Ba2YCu3O7 (onset, approximate) by measurement -> superconducting temperature 95 K
La1.85Sr0.15CuO4 (ceramic, approximate, midpoint of transition, width about 2 K) by measurement -> superconducting temperature 42 K
Pt3Ta7 (P42/mnm, D8_b (sigma, FeCr type)) by measurement -> superconducting temperature 1.5 K
Mo0.33Re0.33Ru0.33 (hcp) by measurement -> superconducting temperature 9.1 K
Al (pure bulk) by measurement -> superconducting temperature 1.175 K
Pb0.98Bi0.02 (mean free path 26.5 nm) by measurement -> superconducting temperature 7.21 K
La2C2Br2 by measurement -> superconducting temperature 7.03 K
Gd0.5Yb0.5Ba2Cu3O7 (ceramic, orthorhombic YBa2Cu3O7-x type, oxygen content 7-x, x not stated; nominal composition) by measurement -> superconducting temperature 87 K